Values from experiment

## Ta (zero-coverage limit, film or filament, for CO, 298 K)
Measured results
heat of adsorption: 128 kcal/mol

## Pd ((111) face, initial heat, low coverage, for H2)
Measured results
heat of adsorption: 21 kcal/mol

## C (powder, graphite, graphitized carbon black, isosteric heat, for cis-hept-3-ene)
Measured results
heat of adsorption: 9.1 kcal/mol

## Ta (atomically clean surface, for H2)
Measured results
heat of adsorption: 50 kcal/mol

## W (extrapolated to bare surface, polycrystalline wire, for H2)
Measured results
heat of adsorption: 45 kcal/mol

## Ru (metal-atom bond strength, relative to free gas atom, for O)
Measured results
heat of adsorption: 96 kcal/mol

## Ge (film, for O2, 298 K)
Measured results
heat of adsorption: 131 kcal/mol

## W ((110) face, desorption energy of most strongly bound state (beta2), for CO)
Measured results
heat of adsorption: 66 kcal/mol

## Pd ((110) face, initial, extrapolated to zero coverage, for CO)
Measured results
heat of adsorption: 40 kcal/mol

## C (powder, graphite, graphitized carbon black Sterling MTG, isosteric, zero coverage, for C5H12)
Measured results
heat of adsorption: 8.9 kcal/mol

## Cu2O (chemisorption, low coverage, surface pre-oxidized in oxygen, for CO, 298 K)
Measured results
heat of adsorption: 27 kcal/mol

## W (physisorption, approximate value, for Ar)
Measured results
heat of adsorption: 1.9 kcal/mol

## C (powder, graphite, graphitized carbon black (Sterling MT), for n-C9H20)
Measured results
heat of adsorption: 15 kcal/mol

## MnCl2 (zero surface coverage, for m-xylene, 413 to 433 K)
Measured results
heat of adsorption: 14 kcal/mol

## ZnO (oxidised catalyst surface, initial differential heat, for CO, 273 to 293 K)
Measured results
heat of adsorption: 18 kcal/mol

## W ((100) face, desorption activation energy at zero coverage, most strongly bound β3 state, for CO)
Measured results
heat of adsorption: 75 kcal/mol

## Pd ((110) face, bond energy relative to gaseous O atom, for O)
Measured results
heat of adsorption: 84 kcal/mol

## Pd (metal-atom bond strength, relative to free gas atom, for O)
Measured results
heat of adsorption: 84 kcal/mol

## W (polycrystal, desorption activation energy, clean surface, nonactivated adsorption, for Ag)
Measured results
heat of adsorption: 67 kcal/mol

## W (low coverage, polycrystalline wire, for H2)
Measured results
heat of adsorption: 29 kcal/mol

## Pt ((112) face, bond energy relative to gaseous O atom, for O)
Measured results
heat of adsorption: 84 kcal/mol

## Pd ((111) face, binding energy of adsorbate to surface, for H)
Measured results
heat of adsorption: 62 kcal/mol

## Mo (polycrystal, for N2, 298 K)
Measured results
heat of adsorption: 60 kcal/mol

## Cu ((100) face, zero-coverage limit, for CO)
Measured results
heat of adsorption: 14 kcal/mol

## Cr (film, chemisorption, low coverage, for C2H4, 298 K)
Measured results
heat of adsorption: 102 kcal/mol

## W (for Kr)
Measured results
heat of adsorption: 5.9 kcal/mol

## Fe (initial heat of adsorption, for CO)
Measured results
heat of adsorption: 46 kcal/mol

## Ta (initial differential heat, zero-coverage limit, for C2H4)
Measured results
heat of adsorption: 138 kcal/mol

## C (powder, graphite, graphitized carbon black, zero coverage, for N2)
Measured results
heat of adsorption: 2.3 kcal/mol

## Fe (gas phase, for CO)
Measured results
heat of adsorption: 46 kcal/mol

## W (chemisorption, for CO2)
Measured results
heat of adsorption: 122 kcal/mol

## Cu ((311) face, for CO)
Measured results
heat of adsorption: 15 kcal/mol